Measured properties

TlSe (I4/mcm, TlSe type, normal conditions) was studied experimentally, and its unit cell equals a = 8.02 Å, c = 7 Å.